Measured properties

Experiments find that TlS (I4/mcm, polycrystal, TlSe type) has a unit cell of a = 7.77 Å, c = 6.79 Å. Experiment gives H3NBH3 (orthorhombic (low-temperature), 200 K) a unit cell of b = 4.887 Å. Experiments find that Ca2Mn2(OH)4B4O7(OH)2 (roweite) has a unit cell of a = 9.057 Å, b = 13.357 Å, c = 8.289 Å. Experiment gives Te (selenium structure, hexagonal) a unit cell of a = 4.44 Å. Experiments find that CuNdS2 (monoclinic, unique axis c) has a unit cell of a = 6.43 Å, b = 6.83 Å, c = 7.17 Å. Experiments find that Al3Dy11Ge7 (I4/mmm) has a unit cell of a = 10.982 Å, c = 16.104 Å. Experiment gives TiB (FeB type) a unit cell of a = 6.12 Å, b = 3.06 Å, c = 4.56 Å. Experiment gives CoCl2 (R-3m, CdCl2 type) a unit cell of c = 17.359 Å. Experiments find that LaMo5O8 (powder) has a unit cell of a = 9.912 Å, b = 9.093 Å, c = 7.575 Å. Experiment gives MoO2 (monoclinic) a unit cell of a = 5.608 Å, b = 4.842 Å, c = 5.517 Å. Experiments find that CaB2Si2O8 (danburite) has a unit cell of a = 8.04 Å, b = 8.77 Å, c = 7.74 Å. Experiments find that Te (hexagonal) has a unit cell of a = 4.45 Å, c = 5.9 Å. Experiments find that SrZnF4 (I41/a, scheelite) has a unit cell of a = 5.44 Å, c = 11.645 Å. Experiments find that Ni0.613P0.024Sn0.363 (P63/mmc, Ni3Sn2 HT, InNi2 type, composition from microprobe) has a unit cell of a = 4.079 Å, c = 5.169 Å. Experiment gives BaTiO3 (Pm-3m, cubic perovskite, 403 K) a unit cell of a = 4.009 Å. Experiments find that Al5O1.4C2.1N0.5 (polycrystal, hexagonal, approximate O, C and N contents) has a unit cell of a = 3.285 Å, c = 21.6 Å. Experiments find that MnSe (Fm-3m, NaCl type) has a unit cell of a = 5.448 Å. Experiments find that ZrGeTe (tetragonal) has a unit cell of c = 8.6 Å. Experiments find that LaAlO3 (fcc, doubled pseudocubic cell) has a unit cell of a = 7.58 Å. Experiment gives GaLi3N2 (E9d) a unit cell of a = 9.61 Å. Experiments find that BaZn2Sn2 (P4/nmm, CaBe2Ge2 type) has a unit cell of a = 4.69 Å, c = 11.33 Å. Experiments find that Ta (Im-3m, bcc) has a unit cell of a = 3.31 Å. Experiments find that YbH2 has a unit cell of a = 5.92 Å, b = 3.57 Å, c = 6.8 Å. Experiments find that LiCl (calculated from density assuming 4 formula units per cubic cell, Avogadro number 6.2e23) has a unit cell of a = 5.11 Å.